PrOs4As12 is a metallic conductor, and has no band gap. How wide is the band gap in OsP2? It's 1.2 eV.